Values from experiment

composition & method & diffusion coefficient [cm²/s] \\
\hline
U (polycrystal, β, for Cr, 1013 K) & experiment & 1.07e-09 \\
AlSb (isoconcentration, Cd level 1.6e19 cm-3, for Cd, 1173 K) & experiment & 8e-10 \\
Ag (at 0.95 of melting temperature, for Ag) & experiment & 2.9e-09 \\
Cr (bcc, for Cr, 2097 K) & experiment & 1.27e-08 \\
Cu (for Zn, 1273 K) & experiment & 5e-09 \\
Nb0.90W0.10 (polycrystal, for Nb, 2680 K) & experiment & 7.6e-09 \\
Sn (I41/amd, β, for Ni, along a, 423 K) & experiment & 3.85e-09 \\
Ag (24.9 at% Zn, for Zn, 923 K) & experiment & 3.5e-09 \\
KBr (excess potassium as colour centres, not lattice self-diffusion, for K, 923 K) & experiment & 0.00052 \\
U0.99543Co0.00457 (γ (bcc), self-diffusion of U in dilute U-Co solid solution, for U, 1095.55 K) & experiment & 1.06e-08 \\
Li13Si4 (chemical diffusion coefficient (not self-diffusion), maximum within phase's composition range, for Li, 688 K) & experiment & 9.3e-05 \\
Si (intrinsic Si, for Cu, 1173 K) & experiment & 5e-05 \\
GaAs (under 3.0 atm As2, for As, 1323 K) & experiment & 5.5e-16 \\
Fe (Im-3m, α (bcc), self-diffusion, for Fe, 1073 K) & experiment & 3e-12 \\
Co0.937Fe2.063O4 (self-diffusion, depends on oxygen pressure, for Co, 1453 K) & experiment & 1.1e-10 \\
HgTe (interdiffusion, metal saturated, extrapolated to pure compound, for Cd, 823 K) & experiment & 1.5e-10 \\
LiAl (β, chemical diffusion coefficient (not self-diffusion), maximum within phase's composition range, for Li, 688 K) & experiment & 0.00012 \\
V5.0Zr77.5Ti17.5 (bcc, ternary interdiffusion, main coefficient, Ti as solvent, solvent-fixed frame, for V, 1073 K) & experiment & 1.24e-09 \\
Fe (electrolytic iron, gas carburized, for C, 1198 K) & experiment & 1.2e-07 \\
La0.5Sr0.5MnO3 (tracer, oxygen-deficient (3-delta), pO2 70 kPa, for O, 1173 K) & experiment & 3e-12 \\
Ge (approximate value, for Ni, 1073 K) & experiment & 3e-05 \\
Si (for Pd, 1429 K) & experiment & 5e-05 \\
Cu (at 0.90 of melting temperature, for Cu) & experiment & 8.3e-10 \\
C (Fd-3m, diamond, effective, trap-limited, deuterium from RF plasma, 2e18 cm-3 boron, homoepitaxial, for H, 563 K) & experiment & 9.3e-14 \\